[lab-measured] Co0.938Ni0.062 (for Ni, 1486 to 1641 K): activation energy of diffusion = 72.2 kcal/mol
[lab-measured] Mo (polycrystal, for Mo, 1873 to 2473 K): activation energy of diffusion = 100.8 kcal/mol
[lab-measured] Fe (Im-3m, α, δ, ferromagnetic state, for Co, 911 to 1041 K): activation energy of diffusion = 62.2 kcal/mol
[lab-measured] CuZn (β, ordered, 45.65-48.1 at.% Zn, curved Arrhenius plot, linear approximation, for Zn, 537 to 653 K): activation energy of diffusion = 36.3 kcal/mol
[lab-measured] Fe (α, for Cu, 1045 to 1153 K): activation energy of diffusion = 67.8 kcal/mol
[lab-measured] SiO2 (amorphous, oxygen exchange, for O, 1198 to 1498 K): activation energy of diffusion = 71.2 kcal/mol
[lab-measured] WS2 (film, hexagonal, in sulfide scale grown on W, for S, 973 to 1473 K): activation energy of diffusion = 11.4 kcal/mol
[lab-measured] BeO (polycrystal, for Be, 1823 to 1998 K): activation energy of diffusion = 91.9 kcal/mol
[lab-measured] TaC (substoichiometric carbide, for C, 1973 to 2973 K): activation energy of diffusion = 85 kcal/mol
[lab-measured] Cu0.52Zn0.48 (for Sb, 624 to 867 K): activation energy of diffusion = 23.5 kcal/mol
[lab-measured] Ti (polycrystal, β, high-energy term of two-exponential fit, for Cu, 1233 to 1733 K): activation energy of diffusion = 60.2 kcal/mol
[lab-measured] Cu0.557Zn0.443 (for Zn, 913 to 1143 K): activation energy of diffusion = 23.3 kcal/mol